Values from experiment

composition & method & electron mobility [cm²/(V s)] \\
\hline
SiC (P63mc, film, 1.6e+19 carriers per cm³, 6H, N-doped, homoepitaxial, Hall) & experiment & 60 \\
Si (very heavily phosphorus-doped, approximate, Hall) & experiment & 60 \\
Se97.3Te2.7 (amorphous, trap-limited drift mobility, drift) & experiment & 0.00096 \\
GaN (film, n-type, Mg-implanted 120 keV 1e13 cm-2, annealed 1250 C, residual implantation damage, in the basal plane, Hall) & experiment & 97 \\
Ga0.47In0.53As (film, 2e+14 carriers per cm³, lattice-matched to InP, undoped, 298 K) & experiment & 12600 \\
Ge (p-type sample, minority-carrier drift, zero pressure, drift, 298 K) & experiment & 3830 \\
GaAs (film, 3e+14 carriers per cm³, n-type, undoped, MOCVD from diethylarsine, 77 K) & experiment & 64000 \\
ZnO (film, oxygen-deficient ZnOx, sprayed, hydrogen treated) & experiment & 10 \\
ZnSiP2 (n-type, 1e17-1e18 cm-3) & experiment & 100 \\
LiInSe2 (Pna21, orthorhombic) & experiment & 137 \\
CdS (film, 4.1e+16 carriers per cm³, n-type, polycrystalline film, Hall, 298 K) & experiment & 46 \\
PbSe (Fm-3m, NaCl type) & experiment & 1800 \\